Values from experiment

MgCaAl(PO4)2(OH)(H2O)4 (overite, orthorhombic) | measured | density 2.47 g/cm³
K2CrO4 (specific gravity) | measured | density 2.73 g/cm³
Tb2O3 (cubic) | measured | density 7.934 g/cm³
NaAl3(PO4)2F2(OH)2(H2O)2 (fluorowardite, tetragonal, calculated from X-ray cell) | measured | density 2.76 g/cm³
Co0.4Ni0.6 (film, electrodeposited) | measured | density 9 g/cm³
HfO2 | measured | density 10 g/cm³
MoO2 | measured | density 6.5 g/cm³
Gd (P63/mmc, hcp, 293 K) | measured | density 7.89 g/cm³
MgCO3(H2O)5 (lansfordite, calculated from X-ray cell) | measured | density 1.73 g/cm³
HgIn2Te4 (defect chalcopyrite, structure assignment uncertain) | measured | density 6.3 g/cm³
CsI (undoped) | measured | density 4.51 g/cm³
Ti2O3 (hexagonal) | measured | density 4.486 g/cm³
InF2 | measured | density 6.01 g/cm³
Nb2InC (P63/mmc, theoretical density from lattice parameters) | measured | density 8.3 g/cm³
B (tetragonal T-192) | measured | density 2.36 g/cm³
Se (hexagonal chains, 298 K) | measured | density 4.81 g/cm³